SiC (F-43m, 3C) | experimental | linear thermal expansion coefficient 3.9 10⁻⁶/K
BaZr0.98Y0.02O3 (perovskite, oxygen-deficient (O3-delta), dry Ar, 303 to 1273 K) | experimental | linear thermal expansion coefficient 8.47 10⁻⁶/K